Measured properties

| compound | formation enthalpy [kcal/mol], lab-measured |
|---|---|
| Cu3Al (298 K) | -16.8 |
| CdS | -34 |
| NaCNO (cyanate, 298 K) | -95.6 |
| YI3 (298 K) | -147.7 |